Values from experiment

compound	unit cell (lab-measured)
GdBa2Cu3O6.99 (orthorhombic, 10 K)	a = 3.831 Å, b = 3.893 Å, c = 11.667 Å
DyOCl (P4/nmm, PbFCl type)	c = 6.62 Å
PrBi4FeTi3O15 (orthorhombic)	a = 5.443 Å, b = 5.45 Å, c = 41.3 Å
Pb3(PS4)Br3 (monoclinic)	a = 9.153 Å, b = 10.951 Å, c = 12.795 Å
Zr0.87Ce0.13O2 (P42/nmc, ceramic, tetragonal, 298 K)	a = 3.636 Å, c = 5.238 Å
GdMg (Pm-3m, CsCl type)	a = 3.787 Å
Sc2VO5 (tetragonal)	a = 6.954 Å, c = 14.572 Å
Ho3CrB7 (298 K)	a = 3.422 Å, b = 15.714 Å, c = 9.303 Å
Mn2Ga (F-43m, film, C1_b, cubic, out-of-plane parameter, film on V (001))	a = 5.99 Å
S2N2	a = 4.485 Å, b = 3.767 Å, c = 8.452 Å
CsCdDySe3 (orthorhombic, 153 K)	a = 4.242 Å, b = 15.827 Å, c = 11.083 Å
Mg0.88Al0.90Si1.33O6H1.87 (P-31m, phase D)	a = 4.752 Å, c = 4.314 Å
ZnTl(PO3)3	a = 5.125 Å, b = 11.9 Å, c = 13.01 Å
Ca2Fe3(AsO4)3O2(H2O)3 (arseniosiderite)	a = 17.76 Å, b = 19.53 Å, c = 11.3 Å
LiAl0.3Co0.7O2 (R-3m, powder, layered α-NaFeO2 type, annealed at 800 °C)	c = 14.161 Å
Fe2SiO4 (olivine, 300 K)	a = 4.816 Å, b = 10.469 Å, c = 6.099 Å
ZnAl2Te4 (defect chalcopyrite, structure type marked uncertain, 298 K)	a = 5.904 Å, c = 12.05 Å
Rb2LiScCl6 (Fm-3m, elpasolite (cubic K2NaAlF6 type))	a = 10.107 Å
CeAu2Si2 (I4/mmm, powder, ThCr2Si2 type)	a = 4.326 Å, c = 10.24 Å
KHCO3 (monoclinic, P21/a setting)	c = 3.68 Å
MnZnAl4 (T3 (oC152))	a = 7.78 Å, b = 23.8 Å, c = 12.6 Å
ErBa2Cu3O7 (orthorhombic 123)	a = 3.844 Å
Fe (Im-3m, bcc, bulk)	a = 2.866 Å
Tl3.5(H3O)0.5H14(PO4)8(H2O)4	a = 17.367 Å, b = 9.82 Å, c = 17.87 Å